Laboratory data

By experiment, one obtains for C60 (Fm-3m, fcc, 270 K) a unit cell of a = 14.15 Å. Measurements on Sr0.9Eu0.1Bi2Ta2O9 (ceramic, layered perovskite) yield a unit cell of a = 5.52 Å, b = 5.51 Å, c = 24.96 Å. By experiment, one obtains for Zn(HSeO3)2(H2O)2 (monoclinic) a unit cell of a = 7.16 Å, b = 8.43 Å, c = 6.89 Å. By experiment, one obtains for Li2Si2O5 (metastable, alpha-Na2Si2O5 type) a unit cell of a = 5.68 Å, b = 4.78 Å, c = 14.65 Å. By experiment, one obtains for Co2.47Fe0.53Sn2S2 (trigonal) a unit cell of a = 5.37 Å, c = 13.21 Å. Measurements on Na2NiCoF7 (orthorhombic weberite type, 298 K) yield a unit cell of a = 7.2 Å, b = 10.24 Å, c = 7.4 Å. By experiment, one obtains for Cu0.6Ge0.3Cr1.4Se3 (tetragonal, 70 mol% Cr2Se3) a unit cell of c = 9.18 Å. Measurements on NaLaTiO4 (P4/nmm) yield a unit cell of a = 3.8 Å. Measurements on ZnIn2S4 (P-3m1, polytype IIa, 300 K) yield a unit cell of a = 3.85 Å, c = 24.68 Å. Measurements on Ge2Te3 (P-3m1, hexagonal) yield a unit cell of a = 4.32 Å. By experiment, one obtains for SiC (fcc) a unit cell of a = 4.35 Å. By experiment, one obtains for Lu3Ga5O12 (Ia-3d, garnet) a unit cell of a = 12.19 Å. By experiment, one obtains for TiBr4 (Pa-3, D1_1 (SnI4 type)) a unit cell of a = 11.27 Å. By experiment, one obtains for Na2GeS3 (monoclinic) a unit cell of c = 5.72 Å. By experiment, one obtains for Ba8CoRh6O21 ((Co,Rh)O3 chain subsystem repeat only, not the full supercell) a unit cell of c = 2.59 Å. Measurements on Cd(OH)F yield a unit cell of a = 4.83 Å, b = 5.52 Å, c = 6.86 Å.